Values from experiment

Mg2Si2O6 (enstatite, orthorhombic, relative density of natural mineral) by measurement -> density 3.3 g/cm³
CuPbAsO4OH (Pnma, duftite, from lattice constants) by measurement -> density 6.49 g/cm³
Ca2Al2O5(H2O)4 by measurement -> density 2.27 g/cm³
Ti2GeC (H-phase, hexagonal) by measurement -> density 5.64 g/cm³
Gd6Cu8Ge8 (Immm, Gd6Cu8Ge8 type) by measurement -> density 8.2 g/cm³
HgIn2Te4 (tetragonal, chalcopyrite type, directly measured) by measurement -> density 6.34 g/cm³
Al2O3 (polycrystal, >99% pure sol-gel fibre) by measurement -> density 3.9 g/cm³
Zn2SiO4 by measurement -> density 3.9 g/cm³
SiO2 (amorphous, vitreous silica, transparent, bubble-free) by measurement -> density 2.2 g/cm³
Zr0.92Y0.16O2.08 (ceramic, cubic, nominal composition) by measurement -> density 5.95 g/cm³
SrCu0.5W0.5O3 (perovskite, from unit-cell volume) by measurement -> density 6.987 g/cm³
Ca(Li2Al)Al6(Si6O18)(BO3)3(OH)3F (liddicoatite, specific gravity, natural mineral) by measurement -> density 3.02 g/cm³